When H6K3Al5(PO4)8(H2O)18 (taranakite) is measured, the unit cell is a = 8.718 Å, c = 95.1 Å. Researchers measured Tb2O3 (monoclinic B-type) and found that its unit cell is b = 3.566 Å. Researchers measured LuCoO3 (orthorhombic) and found that its unit cell is a = 5.065 Å, b = 5.418 Å, c = 7.29 Å. When NpO2 (Fm-3m, CaF2 type (C1)) is measured, the unit cell is a = 5.42 Å. When TiC0.921 (Fm-3m, NaCl type) is measured, the unit cell is a = 4.318 Å. When Ca3Al2(SiO4)3 (Ia-3d, garnet, synthetic, anhydrous) is measured, the unit cell is a = 11.85 Å. When LiBaF3 (perovskite, cubic or pseudocubic cell) is measured, the unit cell is a = 3.996 Å. Researchers measured AlCl3(H2O)6 (chloraluminite) and found that its unit cell is a = 11.831 Å, c = 11.91 Å.